Values from experiment

Q: What nanoindentation hardness has been measured for Si (film, undoped polycrystalline PECVD film)?
A: 14.1 GPa.

Q: What nanoindentation hardness has been measured for W2N (film, fcc, N-deficient film, residual compressive stress 1.78 GPa)?
A: 26 GPa.

Task: give the experimental result for Si ((111) face, at 100 uN load, tip radius 100 nm).
Answer: nanoindentation hardness 11.7 GPa

Q: What nanoindentation hardness has been measured for TiN (film, cathodic arc deposited single-layer coating)?
A: 35 GPa.

Q: What nanoindentation hardness has been measured for Al0.34Cr0.22Nb0.11Si0.11Ti0.22N (Fm-3m, film, NaCl type fcc, deposited at -100 V bias)?
A: 36 GPa.

Task: give the experimental result for Ti2AlC (polycrystal, bulk, grain size 25-50 um).
Answer: nanoindentation hardness 8.2 GPa

Task: give the experimental result for W2C (hcp, carbide phase in plasma-clad high-entropy alloy coating).
Answer: nanoindentation hardness 30.007 GPa

Q: What nanoindentation hardness has been measured for Ni (film, nanocrystalline coating on Al foam, 2 mN load, mean of four positions, line at 45 or 60 deg to interface)?
A: 4.1 GPa.

Task: give the experimental result for TiN (Fm-3m, film, NaCl type, vacuum-arc coating, 1.5 kV pulsed bias, compressively stressed).
Answer: nanoindentation hardness 32.1 GPa

Task: give the experimental result for Ni55.8Co21.2Cu23.0 (film, electrodeposited, nanocrystalline, grain size about 25 nm).
Answer: nanoindentation hardness 5.2 GPa

Task: give the experimental result for Ca5(PO4)3OH (film, hydroxyapatite, approximate, on untreated Ti).
Answer: nanoindentation hardness 10 GPa

Task: give the experimental result for C (amorphous, film, amorphous carbon, cathodic arc, 100 nm thick on silicon, highest value).
Answer: nanoindentation hardness 24.9 GPa